Laboratory data

Experiments find that Ga (3p1/2, for Ga) has a core-level binding energy of 106.5 eV. Experiment gives W (4p1/2, for W) a core-level binding energy of 492 eV. Experiment gives TeO2 (film, 3d5/2, surface oxide on Cr-doped ZnTe film, for Te, 298 K) a core-level binding energy of 576.5 eV. Experiments find that Pt0.6Au0.4 (4f7/2, for Pt) has a core-level binding energy of 70.6 eV. Experiments find that MgO (O 1s, lattice oxygen, cleaned surface, for O) has a core-level binding energy of 529.4 eV. Experiments find that Cu2ZnSnS4 (film, 2p1/2; pulsed laser deposited, annealed, for Zn) has a core-level binding energy of 1046 eV. Experiments find that FeS2O3 (S 2p, higher of two peaks, C 1s reference 285 eV, for S) has a core-level binding energy of 168.7 eV. Experiment gives ZnO (P63mc, powder, wurtzite, 1s, lattice oxygen, for O) a core-level binding energy of 530.6 eV. Experiment gives Sr2TiO4 (layered perovskite, O 1s, lattice oxygen, O2-treated at 1073 K, for O, 298 K) a core-level binding energy of 529 eV. Experiments find that La(OH)3 (powder, O 1s, fitted component, surface species on La2O3 powder, for O) has a core-level binding energy of 531.3 eV. Experiment gives K (2s, relative to vacuum level, for K) a core-level binding energy of 379 eV. Experiments find that PbS (S 2p, C 1s = 285 eV reference, for S) has a core-level binding energy of 161.1 eV. Experiments find that CeCO3F (bastnaesite, O 1s; natural La-bearing mineral, for O) has a core-level binding energy of 531.68 eV. Experiment gives Si (Si 2p, for Si) a core-level binding energy of 99.28 eV. Experiments find that Sr (N2,3, for Sr) has a core-level binding energy of 20 eV. Experiment gives Cu23.2Zn13Sn12.7Se15S36.1 (powder, 2p3/2, argon-ion etched surface, for Cu) a core-level binding energy of 932.4 eV.